MgSiO3 (perovskite, orthorhombic, adiabatic, 298 K) | measured | elastic constant C33 435 GPa
KAl3Si3O10(OH)2 (muscovite mica) | measured | elastic constant C33 54.9 GPa
Al2O3 (R-3c, corundum, 293 K) | measured | elastic constant C33 498 GPa
Sn (tetragonal, 293 K) | measured | elastic constant C33 87 GPa
Mg0.9865In0.0135 (P63/mmc, hcp, adiabatic, 298 K) | measured | elastic constant C33 61.48 GPa
Be (hcp) | measured | elastic constant C33 336.4 GPa
Cd (P63/mmc, hcp) | measured | elastic constant C33 51 GPa
NaAlSi3O8 (low albite, triclinic; x2 parallel to b, x1 perpendicular to b and c) | measured | elastic constant C33 179.5 GPa